Experimental results

Ba1.25Mn8O16 (hollandite) was studied experimentally, and its unit cell equals a = 10.052 Å, b = 2.858 Å, c = 9.763 Å. As measured, K2HgNi(NO2)6 (J2_1 or related type) is found to have a unit cell of a = 10.31 Å.